Measured properties

Q: What Schottky defect formation energy has been measured for KCl (enthalpy)?
A: 2.49 eV.

Task: give the experimental result for KBr (Fm-3m, NaCl structure).
Answer: Schottky defect formation energy 2.53 eV

Task: give the experimental result for KCl.
Answer: Schottky defect formation energy 2.64 eV

Task: give the experimental result for KCl (Fm-3m, rocksalt, quenched samples, vacancy pairs neglected).
Answer: Schottky defect formation energy 2.41 eV

Q: What Schottky defect formation energy has been measured for KCl?
A: 2.3 eV.

Task: give the experimental result for RbI (Fm-3m, NaCl structure).
Answer: Schottky defect formation energy 2.1 eV

Q: What Schottky defect formation energy has been measured for LiF (anion contribution neglected)?
A: 2.4 eV.

Q: What Schottky defect formation energy has been measured for KCl (doped material)?
A: 2.52 eV.

Task: give the experimental result for KCl (673 to 973 K).
Answer: Schottky defect formation energy 2.22 eV

Task: give the experimental result for KCl.
Answer: Schottky defect formation energy 2.26 eV

Task: give the experimental result for LiF (per vacancy pair).
Answer: Schottky defect formation energy 2.34 eV

Task: give the experimental result for NaCl (Fm-3m, NaCl-structure).
Answer: Schottky defect formation energy 2.44 eV

Q: What Schottky defect formation energy has been measured for KF?
A: 2.64 eV.